Reported measurements

W (Im-3m, bcc) by measurement -> melting point 3672 K
VO2 (tetragonal) by measurement -> melting point 1818 K